## PbF2 (298 K)
Measured results
standard entropy: 110 J/(mol K)

## LiCl (powder, 298.15 K)
Measured results
standard entropy: 59 J/(mol K)

## SrF2 (298 K)
Measured results
standard entropy: 82 J/(mol K)

## Li2HfO3 (monoclinic, 298 K)
Measured results
standard entropy: 96 J/(mol K)

## Ca0.33V2O5 (298 K)
Measured results
standard entropy: 131 J/(mol K)

## NaOH (α, 298 K)
Measured results
standard entropy: 64 J/(mol K)

## PdO (298 K)
Measured results
standard entropy: 39 J/(mol K)

## CrO3
Measured results
standard entropy: 73 J/(mol K)